Experimental results

## V3Si
Experimental results
density: 5.67 g/cm³

## SiO
Experimental results
density: 2.1 g/cm³

## CsClO4 (298 K)
Experimental results
density: 3.327 g/cm³

## PbS
Experimental results
density: 7.6 g/cm³